Experimental results

According to lab measurements, LiCd (chemical diffusion coefficient (not self-diffusion), maximum within phase's composition range, for Li, 688 K) has a diffusion coefficient of 3e-06 cm²/s.